RbGeBr₃ possesses a band gap of around 2.74 eV. The band gap of Bi₂Rb is 0 eV, as it is metallic.